Laboratory data

compound	bond length (measured) [Å]
B (within B12 icosahedron, for B-B)	1.8
LiAlSi2O6 (C2, α-spodumene, mean, M2 site, for Li-O)	2.2
DyBa2Cu3O7 (Pmmm, orthorhombic, Ba-O(1) bond, for Ba-O)	2.7
LaPd3S4 (Pm-3n, powder, NaPt3O4 type, for Pd-S)	2.4
As2(SO4)3 (terminal oxygen, for S-O)	1.4
UAu3Ni2 (F-43m, polycrystal, AuBe5 type, site-disordered sample, for U-Ni)	3
BaMgGe (P4/nmm, anti-PbFCl type, for Mg-Ge)	2.8
SnMo6S8 (R-3, rhombohedral, shortest intracluster distance, within Mo3 triangle, for Mo-Mo)	2.7
Be(BH4)2 (tetragonal, to bridging BH4 groups, for Be-B, 293 K)	2
YBa2Cu3O6.91 (Pmmm, orthorhombic, Ba-O(3), for Ba-O)	3
Rb2SnBr6 (for Sn-Br)	2.6
Au (fcc, for Au-Au, 298 K)	2.9
RuTe2 (for Ru-Te)	2.6
UB2 (P6/mmm, AlB2 type, within U sheets, for U-U)	3.1
(NH4)2MoCl5(H2O) (for Mo-O)	2.2
RbH3(SeO3)2 (P212121, I, Se(2)-O(6) bond, for Se-O, 298 K)	1.7